When ThRu (orthorhombic, 298 K) is measured, the standard entropy is 61.3 J/(mol K).
Researchers measured Tm2O3 (cubic, 298 K) and found that its standard entropy is 139 J/(mol K).
When AlCl3 (298.15 K) is measured, the standard entropy is 110.7 J/(mol K).
When ZrB2 (298.15 K) is measured, the standard entropy is 35.94 J/(mol K).
Researchers measured ZnSnP2 and found that its standard entropy is 138.6 J/(mol K).
When K2Si2O5 (298 K) is measured, the standard entropy is 190.6 J/(mol K).
When C (graphite, 298 K) is measured, the standard entropy is 5.74 J/(mol K).
When SrUO4 (α (rhombohedral), 298.15 K) is measured, the standard entropy is 153.15 J/(mol K).